composition & method & thermal conductivity [W/(m K)] \\
\hline
CaO (ceramic, 373 K) & experiment & 15 \\
MgO (Fm-3m, rock salt, 293 K) & experiment & 52 \\
SnS (polycrystal, total, approximate, made by chemical precipitation, 850 K) & experiment & 0.29 \\
Sn (I41/amd, β (tetragonal), 300 K) & experiment & 66 \\
Mg2SiO4 (forsterite, approximate, 1273 K) & experiment & 3 \\
Fe (1200 K) & experiment & 28.3 \\
Cd (pure, redistilled, cast, 223 K) & experiment & 94.3 \\
C (amorphous, 1500 K) & experiment & 3.48 \\
CaF2 (at 0 or 20 C) & experiment & 10.5 \\
BN (ceramic, hexagonal, hot-pressed, perpendicular to pressing direction, 973 K) & experiment & 27.2 \\
Fe (200 K) & experiment & 93.5 \\
ThO2 (unirradiated, 1366 K) & experiment & 2.94 \\
MgSiO3 (perovskite, dense body, 300 K) & experiment & 5.1 \\
SiO2 (amorphous, fused silica, 673 K) & experiment & 1.8 \\
KBr (80 K) & experiment & 15.5 \\
H2O (ice, 263.15 K) & experiment & 2.34 \\
SiC (ceramic, sintered, 1260 K) & experiment & 40 \\
Mg (P63/mmc, hcp, 273 to 373 K) & experiment & 157 \\
CrB2 (293 K) & experiment & 31.8 \\
NbC (Fm-3m, NaCl type) & experiment & 16.9 \\
(LaS)1.14NbS2 (polycrystal, misfit-layered, lattice part, textured polycrystal, along c, 950 K) & experiment & 0.52 \\
TiN (cubic, 1173 K) & experiment & 26.8 \\
Pb20Ge17Se63 (amorphous, bulk glass, 298 K) & experiment & 0.397 \\
Nd (smoothed by polynomial fit, 200 K) & experiment & 16.184 \\